The valence and conduction bands of manganese thiophosphate are separated by about 3.0 eV. Calcium lanthanum sulphide (CaLa₂S₄) has a 2.7 eV forbidden gap. Gallium sesquisulfide is a semiconductor. Its forbidden gap is approximately 2.84 eV. The forbidden gap of ZnS0.5Te0.5 is approximately 2.36 eV.